formula, source, unit cell
Cu2O (cubic), measured, a = 4.27 Å